Ge2Y
Gap: 0 eV

yttrium (Y)
Gap: 0 eV